CuAlSe2 has a 2.67 eV band gap.

For AgAlP2Se6, the band gap is 2.42 eV.